Reported measurements

| formula | Debye temperature [K], experimental |
|---|---|
| NaI (from low-temperature T^3 dependence, calorimetric) | 164 |
| Ba8NiZn6.6Ge38.4 (clathrate) | 200 |